Reported measurements

composition, source, density [g/cm³]
Er2SiO4Se, experimental, 7.562
"Ni3As2 (tetragonal, 273 K)", experimental, 7.86
"Ca5Nb2TiO12 (Pnma, ceramic, orthorhombic perovskite, theoretical X-ray density)", experimental, 4.19
"Pb4Cu(SO4)(OH)8 (P21/c, elyite, calculated from X-ray cell)", experimental, 6.32
"YAlO3 (perovskite, Ce-doped scintillator)", experimental, 5.4
DyB66 (cubic), experimental, 2.71
"Ba2Mg2Fe12O22 (Y-type hexaferrite, X-ray density)", experimental, 5.14
"Gd2Pb3Sn3S12 (orthorhombic, calculated from X-ray cell)", experimental, 6.091
Hg2Cl2 (calomel), experimental, 7.16
NiS, experimental, 5.6
"SiO2 (P3121, alpha quartz, 298 K)", experimental, 2.647
"MnTiO3 (R3c, LiNbO3 structure (MnTiO3-II))", experimental, 4.68
"GaAs (F-43m, zincblende, 300 K)", experimental, 5.316
Cr (wrought metal), experimental, 7.19
"Hg6Si2O7 (edgarbaileyite, directly measured)", experimental, 9.4
YAlO3 (perovskite), experimental, 5.35
"Fe2(SO4)2O(H2O)8 (hohmannite, X-ray density from cell)", experimental, 2.25
CaBr2(H2O)6 (298 K), experimental, 2.29
"Mg2SiO4 (β-phase, 298 K)", experimental, 3.47
MgSiO3 (enstatite), experimental, 3.194
"Mg2SiO4 (Pnma, forsterite, Cr4+-doped laser crystal)", experimental, 3.217
FeOOH (lepidocrocite), experimental, 4.09
"Mn2SiO4 (tephroite, 298 K)", experimental, 4.154
"LuI3 (R-3, Ce-doped, 2 mol%)", experimental, 5.68
NH4Cr(SO4)2(H2O)12 (alum), experimental, 1.73
"Cu8.78Ag4.58Hg1.04S8 (balkanite, calculated from X-ray cell)", experimental, 6.421
"Nb1.06S2 (R3m, 3R, X-ray density)", experimental, 4.71
"ZrB2 (ceramic, listed as bulk density)", experimental, 6.1
"SrCO3 (Pnma, strontianite)", experimental, 3.736
"Fe (polycrystal, 99.95% purified iron sheet, annealed)", experimental, 7.88
"Fe2TiO5 (Cmcm, pseudobrookite, calculated from unit cell)", experimental, 4.39
"Mg3Ca(CO3)4 (R32, huntite, calculated from X-ray cell)", experimental, 2.87